formula & method & vacancy formation energy [kJ/mol] \\
\hline
Al (fcc) & experiment & 65 \\
Au (for Au) & experiment & 92 \\
Au & experiment & 94.5 \\